| formula | thermal conductivity [W/(cm K)], measured |
|---|---|
| Pt (900 K) | 0.737 |